Laboratory data

| formula | unit cell, experimental |
|---|---|
| Li0.12Na0.88TaO3 (ceramic, orthorhombic Pbnm, hyper-hardened (rapidly quenched)) | a = 5.449 Å, b = 5.515 Å, c = 7.764 Å |
| Mo(OTeF5)6 (105 K) | a = 8.934 Å, b = 8.958 Å, c = 9.053 Å |
| La2Zr2O7 (Fd-3m, powder, pyrochlore) | a = 10.868 Å |
| CuY3GeSe7 (hexagonal) | a = 10.237 Å, c = 6.057 Å |
| Zr0.76Y0.48O2.24 (cubic) | a = 5.177 Å |
| InGaZn2O5 (P63/mmc, (1,2)-type) | a = 3.292 Å, c = 22.52 Å |
| Ca2H(PO4)(SO4)(H2O)4 (powder, ardealite, monoclinic angle taken from gypsum) | a = 5.68 Å, c = 6.29 Å |
| Ca(U(UO2)2(CO3)0.7O4(OH)1.6)(H2O)1.63 (dehydrated wyartite) | a = 11.261 Å, b = 7.087 Å, c = 16.836 Å |
| GaN (P63mc, film, wurtzite, anisotropically strained a-plane film, out-of-plane a, grown at 1105 C) | a = 3.193 Å |
| Er1.17Fe4B4 (298 K) | a = 6.989 Å |
| Rb (bcc, 0 K) | a = 5.585 Å |
| In0.08Sb0.08Zn0.92S0.92 (F-43m, powder, sphalerite, 293 K) | a = 5.403 Å |
| U3Si2 (P4/mbm, tetragonal) | a = 7.315 Å, c = 3.893 Å |
| Ce4CoS7 (P63, hexagonal) | a = 10.193 Å, c = 5.645 Å |
| La2CuO4 (tetragonal 0201) | a = 3.81 Å, c = 13.18 Å |
| FeOOH (δ) | a = 2.941 Å, c = 4.49 Å |
| Ce0.9Fe3.5Co0.5Sb12 (Im-3, skutterudite) | a = 9.126 Å |
| HoH3 (hexagonal, true cell, sqrt3 times X-ray pseudo-cell) | a = 6.308 Å |
| CuIn(Se0.25S0.75)2 (I-42d, chalcopyrite) | a = 5.58 Å, c = 11.15 Å |
| NiSe (R3m, millerite type) | a = 10.007 Å, c = 3.333 Å |
| NiTi (martensite, monoclinic) | b = 4.108 Å, c = 4.646 Å |
| NH4Pb2Br5 (K3_4) | a = 8.41 Å, c = 14.37 Å |
| Fe (Im-3m, β (bcc), 1070 K) | a = 2.91 Å |
| La7O6(BO3)(PO4)2 (monoclinic) | b = 17.915 Å |